Laboratory data

Researchers measured K2Na6Al8Si9O34 (nepheline) and found that its density is 2.5 g/cm³.

Researchers measured Ca2Cu(OH)4(B(OH)4)2 (henmilite) and found that its density is 2.53 g/cm³.